Experimental results

compound	standard entropy (experimental) [J/(mol K)]
Ca(ClO4)2	233
NdB6 (298 K)	103
Au(OH)3 (precipitated)	190
Ru (P63/mmc, hcp, 298 K)	29
U (298 K)	50
NH4HCO3 (298 K)	121
ThO2	66
As2O3 (claudetite, 298 K)	113
Ca2Bi2O5 (298.15 K)	231
CuCl2(H2O)2 (orthorhombic)	191
KMg3(AlSi3O10)F2 (phlogopite, 298.15 K)	336
Fe3O4 (α, 298 K)	156